Values from experiment

Measurements on SiC (theoretical (full) density) yield a density of 3.2 g/cm³.

Measurements on In2Br4 (Pnna) yield a density of 4.2 g/cm³.

Measurements on Al2(UO2)3(PO4)2(OH)6(H2O)10 (P21/c, phuralumite, calculated from lattice constants) yield a density of 3.5 g/cm³.

Measurements on Ag3SbS3 (R3c, pyrargyrite, given as specific gravity) yield a density of 5.8 g/cm³.

Measurements on Na2B4O7(H2O)10 (monoclinic, 298 K) yield a density of 1.7 g/cm³.

Measurements on Th(BH4)4 yield a density of 2.6 g/cm³.

Measurements on KFeSi2O6 (Fe-leucite (tetragonal), 298 K) yield a density of 2.7 g/cm³.

Measurements on MnSO4(H2O)4 yield a density of 2.3 g/cm³.

By experiment, one obtains for Cu (approximate value, 298 K) a density of 8.9 g/cm³.

By experiment, one obtains for (BCl2N3)3 (monoclinic, X-ray density from lattice parameters) a density of 1.8 g/cm³.

Measurements on Zn (293 K) yield a density of 7.2 g/cm³.

By experiment, one obtains for Pd0.9527Ru0.0473 (worked state) a density of 12 g/cm³.

By experiment, one obtains for Ag3AuTe2 (petzite) a density of 8.9 g/cm³.

By experiment, one obtains for CuSO4(H2O)5 (chalcanthite) a density of 2.2 g/cm³.

By experiment, one obtains for Cu5FeS4 (high-bornite (cubic), natural specimen, 513 K) a density of 5 g/cm³.

Measurements on MgSO3(H2O)3 (orthorhombic, 298 K) yield a density of 2.1 g/cm³.